Values from experiment

Pb (monovacancy, trapping model analysis) by measurement -> vacancy formation energy 0.54 eV
Si (approximate value, deduced from VH4 complex concentration) by measurement -> vacancy formation energy 4 eV